Q: What zone-centre TO phonon has been measured for MgO?
A: 408 cm⁻¹.

Q: What zone-centre TO phonon has been measured for RbCl?
A: 118 cm⁻¹.

Q: What zone-centre TO phonon has been measured for SiC (F-43m, zincblende)?
A: 795 cm⁻¹.

Task: give the experimental result for ZnSe (film, in ZnMnSe/ZnSe superlattice sample on GaAs).
Answer: zone-centre TO phonon 206 cm⁻¹

Task: give the experimental result for ZnO (film, hexagonal, E1).
Answer: zone-centre TO phonon 405 cm⁻¹

Task: give the experimental result for InP (bulk reference value).
Answer: zone-centre TO phonon 303.7 cm⁻¹

Task: give the experimental result for SrF2 (Fm-3m, fluorite, 80 K).
Answer: zone-centre TO phonon 225 cm⁻¹

Task: give the experimental result for ZnO (P63mc, wurtzite, E1, in the basal plane, 298 K).
Answer: zone-centre TO phonon 410 cm⁻¹

Q: What zone-centre TO phonon has been measured for ZnO (P63mc, wurtzite, A1, 298 K)?
A: 379 cm⁻¹.

Task: give the experimental result for C (diamond).
Answer: zone-centre TO phonon 1333 cm⁻¹

Q: What zone-centre TO phonon has been measured for SiC (cubic, 298 K)?
A: 796.2 cm⁻¹.

Task: give the experimental result for Al0.14Ga0.86As (GaAs-like mode).
Answer: zone-centre TO phonon 267.1 cm⁻¹

Q: What zone-centre TO phonon has been measured for CdTe (F-43m, zinc-blende, 80 K)?
A: 147 cm⁻¹.

Q: What zone-centre TO phonon has been measured for PbTe?
A: 31 cm⁻¹.

Q: What zone-centre TO phonon has been measured for GaSb?
A: 230.5 cm⁻¹.

Task: give the experimental result for ZnO (film, E1).
Answer: zone-centre TO phonon 415 cm⁻¹

Task: give the experimental result for Si (298 K).
Answer: zone-centre TO phonon 520.1 cm⁻¹

Q: What zone-centre TO phonon has been measured for AlN (P63mc, wurtzite, E1, zero-pressure intercept of linear pressure fit)?
A: 671.6 cm⁻¹.

Q: What zone-centre TO phonon has been measured for NiO (Fm-3m, NaCl-type, 298 K)?
A: 387 cm⁻¹.

Task: give the experimental result for GaN (P63mc, wurtzite, E1).
Answer: zone-centre TO phonon 559 cm⁻¹

Task: give the experimental result for GaP (zincblende, k = 0).
Answer: zone-centre TO phonon 365 cm⁻¹

Task: give the experimental result for Ge (film, rapid-melt-grown single-crystal strip on SiNx/Si).
Answer: zone-centre TO phonon 299 cm⁻¹

Q: What zone-centre TO phonon has been measured for SrF2 (Fm-3m, fluorite, F1u mode)?
A: 219 cm⁻¹.

Task: give the experimental result for MgO (300 K).
Answer: zone-centre TO phonon 393 cm⁻¹

Q: What zone-centre TO phonon has been measured for InP (bulk sample, Gaussian fit)?
A: 304.9 cm⁻¹.

Q: What zone-centre TO phonon has been measured for BaF2 (Fm-3m, fluorite, F1u mode)?
A: 189 cm⁻¹.

Task: give the experimental result for ZnO.
Answer: zone-centre TO phonon 413 cm⁻¹

Q: What zone-centre TO phonon has been measured for CdTe (film, 300 Å cap layer on HgTe/CdTe superlattice, 10 K)?
A: 143 cm⁻¹.

Q: What zone-centre TO phonon has been measured for KCl (300 K)?
A: 141.6 cm⁻¹.

Q: What zone-centre TO phonon has been measured for NaF (Fm-3m, film, NaCl structure, 90 K)?
A: 260 cm⁻¹.

Task: give the experimental result for C (polycrystal, diamond, free-standing CVD film).
Answer: zone-centre TO phonon 1332 cm⁻¹

Task: give the experimental result for GaAs (from oscillator fit to reflectivity).
Answer: zone-centre TO phonon 268.7 cm⁻¹